Reported measurements

CdS (P63mc, wurtzite) by measurement -> electron mass 0.21 m_e